Reported measurements

Experiments find that Mg3(PO4)2(H2O)8 (bobierrite) has a density of 2.2 g/cm³.

Experiments find that MoO3 (molybdite) has a density of 4.7 g/cm³.

Experiment gives Pt0.049Ir0.951 (298 K) a density of 22 g/cm³.

Experiment gives Ti (P63/mmc, α (hcp), 1143 K) a density of 4.3 g/cm³.